BN (F-43m, cubic (zincblende), F2 LO mode) | experimental | highest zone-centre phonon 1304 cm⁻¹
Cs6C60 (film, highest Raman-active mode) | experimental | highest zone-centre phonon 1480.5 cm⁻¹
TiO2 (P42/mnm, rutile, Eu LO) | experimental | highest zone-centre phonon 831 cm⁻¹
LiIO3 (P63, E1 polar mode) | experimental | highest zone-centre phonon 848 cm⁻¹
KTaO3 (Pm-3m, cubic perovskite, 463 K) | experimental | highest zone-centre phonon 838 cm⁻¹
RbMnF3 (Pm-3m, cubic perovskite, LO mode, B-F stretching) | experimental | highest zone-centre phonon 452 cm⁻¹
KNbO3 (cubic, LO3 mode, 1180 K) | experimental | highest zone-centre phonon 815 cm⁻¹
AlN (P63mc, wurtzite, E1 LO) | experimental | highest zone-centre phonon 895 cm⁻¹